Ca10(PO4)6(OH)2 (film, hydroxyapatite, 1s, PO4 bond, C 1s at 285.0 eV, for O) | lab-measured | core-level binding energy 531.6 eV